Experiments find that La5SrCu6O15 has a unit cell of a = 15.37 Å, b = 15.43 Å, c = 3.86 Å.